Measurements on K2CaCo(NO2)6 yield a unit cell of a = 10.17 Å. Measurements on Ag0.93Cu1.07S (stromeyerite (form III, orthorhombic), 298 K) yield a unit cell of a = 4.07 Å, b = 6.63 Å, c = 7.97 Å. By experiment, one obtains for LaErO3 (orthorhombic, Pnma setting) a unit cell of a = 6.04 Å, b = 8.42 Å, c = 5.83 Å. Measurements on MgCa4Al4(PO4)6(OH)4(H2O)12 (montgomeryite, monoclinic) yield a unit cell of a = 9.99 Å. Measurements on Ca2Al(PO4)2OH (bearthite, monoclinic) yield a unit cell of b = 5.68 Å. Measurements on B (hexagonal, 298 K) yield a unit cell of a = 4.91 Å, c = 12.57 Å. Measurements on Mn2P (P-62m, C22 (Fe2P type)) yield a unit cell of a = 6.07 Å, c = 3.45 Å. By experiment, one obtains for Cr2Mo6S8 (triclinic) a unit cell of a = 6.58 Å, b = 6.53 Å, c = 6.47 Å. By experiment, one obtains for LaAlO3 (pseudocubic cell, substrate) a unit cell of a = 3.79 Å. Measurements on Na7Ca(Al6Si6O24)(S5)Cl (bystrite) yield a unit cell of c = 10.69 Å. Measurements on GeSe0.7Te0.3 (hexagonal, 655 K) yield a unit cell of a = 3.85 Å, c = 15.74 Å. By experiment, one obtains for Al0.668Ga0.332N (film, wurtzite, strained 1.6 um epitaxial film on silicon, Al content from EDX) a unit cell of a = 3.14 Å, c = 5.06 Å. Measurements on Tb2(W0.6667V1.3333)O7 (Fd-3m, cubic) yield a unit cell of a = 10.21 Å. Measurements on Cu3PS4 (enargite type) yield a unit cell of a = 7.29 Å. Measurements on PbSm2Se4 (I-43d, Th3P4 type) yield a unit cell of a = 8.91 Å. By experiment, one obtains for NdHg2 (P-3m1, CeCd2 type) a unit cell of a = 4.9 Å, c = 3.52 Å. By experiment, one obtains for SrMnF6 (powder, hexagonal) a unit cell of a = 7.02 Å, c = 6.78 Å. By experiment, one obtains for BaTiO3 (cubic, phase stable 120 to 1330 C) a unit cell of a = 4.01 Å. Measurements on Ag2In2GeS6 (monoclinic) yield a unit cell of c = 12.21 Å. Measurements on MgMnTiO4 (Fd-3m, spinel) yield a unit cell of a = 8.48 Å. By experiment, one obtains for CdHo2S4 (Fd-3m, spinel) a unit cell of a = 11.24 Å. By experiment, one obtains for NbO2 (tetragonal) a unit cell of c = 5.99 Å. By experiment, one obtains for Ca5(PO4)3F (P63/m, fluorapatite, natural sedimentary apatite, near-fluorapatite composition) a unit cell of a = 9.37 Å. By experiment, one obtains for MnCoSi (Co2Si type) a unit cell of a = 5.82 Å, b = 3.69 Å, c = 6.85 Å. By experiment, one obtains for KPb(UO2)7O5(OH)7(H2O)8 (gauthierite) a unit cell of a = 29.84 Å, b = 14.54 Å, c = 14.04 Å. Measurements on VO yield a unit cell of a = 4.08 Å. By experiment, one obtains for N2 (hcp, structure of molecular centres, 45 K) a unit cell of a = 4.03 Å. By experiment, one obtains for CuEr3SiS7 (hexagonal) a unit cell of a = 9.78 Å. By experiment, one obtains for NiSbS (cubic, F1 type) a unit cell of a = 5.91 Å. Measurements on Ca(Cr0.5Ta0.5)O3 (perovskite, monoclinic) yield a unit cell of a = 3.85 Å, b = 3.85 Å, c = 3.85 Å. By experiment, one obtains for PuSe a unit cell of a = 5.77 Å. Measurements on NbC0.73 (δ (fcc carbide)) yield a unit cell of a = 4.44 Å.